Values from experiment

composition, source, elastic constant C44 [GPa]
Pd, measured, 71.7
"CaSO4 (orthorhombic, 298 K)", measured, 32.47
"CdTe (F-43m, cubic ZnS structure)", measured, 19.9
"NiO (Fm-3m, NaCl-type, 296 K)", measured, 105
"AgCl (Fm-3m, rock-salt, 300 K)", measured, 6.16
"BaO (Fm-3m, rocksalt)", measured, 34.4
KCl (700 K), measured, 5.79
"Sn (tetragonal, adiabatic, 288 K)", measured, 21.9
KF (140 K), measured, 12.84
"V3Ge (Pm-3n, A15)", measured, 70
La3Ga5.5Nb0.5O14 (langanite), measured, 49.56
"Ge (high purity, 500 K)", measured, 64.9